Measured properties

Ba5Zr16P22Si2O96 (NZP type, along a, 298 to 1173 K) by measurement -> linear thermal expansion coefficient 1.4 10⁻⁶/K
ZnO (along c, 300 K) by measurement -> linear thermal expansion coefficient 2.9 10⁻⁶/K